Experimental results

As measured, Cu (pure, 273 K) is found to have a thermal conductivity of 389 W/(m K).
BeO (ceramic, 99.5% BeO, 2.9 g/cm3, 298 K) was studied experimentally, and its thermal conductivity equals 255 W/(m K).